Reported measurements

## ZnS (single acceptor (0/-), optical value, for Cr)
Experimental results
defect level above the valence band: 2.78 eV